- Pd3Ti (P63/mmc, DO24): unit cell (experimental) a = 5.489 Å, c = 8.964 Å
- FeSbS (gudmundite, 298 K): unit cell (experimental) b = 5.93 Å, c = 6.73 Å
- TiU2: unit cell (experimental) a = 4.838 Å, c = 2.853 Å
- BeSiN2 (wurtzite type, 298 K): unit cell (experimental) c = 4.674 Å
- ZnSe (P63mc, wurtzite): unit cell (experimental) a = 4.003 Å, c = 6.54 Å
- KCl (diffraction calibration standard): unit cell (experimental) a = 6.292 Å
- Nd2FeC2 (ψ, hexagonal): unit cell (experimental) a = 9.4 Å, c = 24.02 Å
- ZrCr2 (Fd-3m, C15): unit cell (experimental) a = 7.204 Å
- NaVPO4F (monoclinic): unit cell (experimental) a = 12.73 Å, b = 6.38 Å, c = 8.95 Å
- CuZn3 (Im-3m, δ, A2, phase stable between 550 and 700 C): unit cell (experimental) a = 3.001 Å
- Fe3B2U (P6/mmm, CeCo3B2 type): unit cell (experimental) a = 5.051 Å, c = 2.997 Å
- Na2CaGe2O6 (R-3m, hexagonal axes, disordered Ca/Na): unit cell (experimental) a = 10.788 Å, c = 13.46 Å
- SbOPO4: unit cell (experimental) a = 6.791 Å, b = 8.033 Å, c = 7.046 Å
- CaSO3: unit cell (experimental) a = 7.376 Å, b = 9.498 Å, c = 5.121 Å
- CoSb2 (arsenopyrite, 298 K): unit cell (experimental) c = 6.55 Å
- Fe2O3 (Ia-3, β): unit cell (experimental) a = 9.4 Å
- K2ZrSi6O15 (dalyite): unit cell (experimental) b = 7.73 Å
- Ti0.70Cr0.30N (Fm-3m, film, NaCl type, vacuum-arc coating, 1.5 kV bias, probably stressed): unit cell (experimental) a = 4.252 Å
- BaBr1.333Cl0.667 (powder, PbCl2 type): unit cell (experimental) a = 8.203 Å, b = 4.861 Å, c = 9.636 Å
- RbClO4 (cubic, H0_5 type, 583 K): unit cell (experimental) a = 7.7 Å
- Ca (fcc): unit cell (experimental) a = 5.588 Å
- Cu3ScS3 (P-3, trigonal): unit cell (experimental) a = 3.76 Å
- La0.7Sr0.3MnO3 (ceramic, cubic): unit cell (experimental) a = 7.76 Å
- K3Mo2Cl9 (hexagonal, K3W2Cl9-related): unit cell (experimental) a = 7.12 Å, c = 16.66 Å
- CeIn3 (Pm-3m, AuCu3 type): unit cell (experimental) a = 4.691 Å
- Li5SiP3 (Fm-3m, fluorite type): unit cell (experimental) a = 5.854 Å
- Y3CoFe3SiO12 (Ia-3d, garnet): unit cell (experimental) a = 12.296 Å
- Rb2PdF6 (hexagonal): unit cell (experimental) a = 5.98 Å, c = 9.7 Å
- Ca10(SiO4)3(SO4)3F0.4Cl1.6 (powder, hexagonal): unit cell (experimental) a = 9.624 Å, c = 6.877 Å
- Al5C3N (P63mc, E9_4 type): unit cell (experimental) a = 3.29 Å, c = 21.64 Å
- NaU2(PO4)3 (monoclinic): unit cell (experimental) a = 17.23 Å, b = 6.7 Å, c = 8.03 Å
- Na0.9Mo6O17 (monoclinic): unit cell (experimental) a = 12.983 Å, b = 5.551 Å, c = 9.591 Å